formula & method & heat of fusion [kJ/mol] \\
\hline
KBO2 (derived from phase diagram data, not calorimetric) & experiment & 31.38 \\
Se (gray) & experiment & 6.69 \\
HCN & experiment & 8.41 \\
Y & experiment & 10.2 \\